Laboratory data

| composition | bond length [Å], measured |
|---|---|
| Gd (P63/mmc, hcp, Mg type, mean of in-plane and out-of-plane neighbour distances, for Gd-Gd) | 3.6 |
| SrH2 (orthorhombic, for Sr-H) | 2.49 |
| TiSe2 (for Ti-Se) | 2.53 |
| Ba (bcc, for Ba-Ba, 293 K) | 4.35 |